compound, source, refractive index
"NaNO3 (at 527 nm, along c)", lab-measured, 1.3
As2S3 (amorphous), lab-measured, 2.5
"CaMnSi2O6 (at 589 nm, bustamite, least principal value)", lab-measured, 1.7
"CaSO4(H2O)2 (C2/c, at 589 nm, gypsum, least principal value)", lab-measured, 1.5